Laboratory data

Fe2O3 (powder, product of iron oxalate decomposed at 300 °C, for Fe) by measurement -> hyperfine field 487 kOe
FeN0.116 (martensite, Fe site, 2nd neighbour of N, for Fe, 80 K) by measurement -> hyperfine field 346 kOe
Fe3O4 (powder, B site, ferrimagnetic phase in used catalyst, for Fe, 295 K) by measurement -> hyperfine field 447 kOe
Nd2Fe17N2.6 (18h site, 6-fold magnetic subgroup, for Fe, 85 K) by measurement -> hyperfine field 334 kOe
Eu3Fe5O12 (garnet, first of two Eu sites, for Eu, 4.2 K) by measurement -> hyperfine field 636 kOe
Yb6Fe23 (Fm-3m, Th6Mn23 type, d site, for Fe, 4.2 K) by measurement -> hyperfine field 272 kOe
Gd2Fe17H3 (for Gd, 4.2 K) by measurement -> hyperfine field 164 kOe
Fe3O4 (magnetite, sextet with isomer shift 0.65 mm/s; mineral in coal, for Fe, 298 K) by measurement -> hyperfine field 465 kOe